Experimental results

[measured] Er2SiO5: melting point = 1980 °C
[measured] AmI2: melting point = 700 °C
[measured] TaC (congruent): melting point = 3980 °C
[measured] B (crystalline boron): melting point = 2050 °C
[measured] Hf(BH4)4: melting point = 29 °C
[measured] TiN (Fm-3m, NaCl type, approximate): melting point = 2930 °C
[measured] Cr2Ta (approximate): melting point = 1980 °C
[measured] Ho2Sn3Se9 (incongruent): melting point = 800 °C
[measured] FeS (NiAs type): melting point = 1200 °C
[measured] PbTe (maximum melting point, slightly Te-rich (50.002 at.% Te)): melting point = 924 °C
[measured] OSNBr: melting point = -48 °C
[measured] NbB: melting point = 2900 °C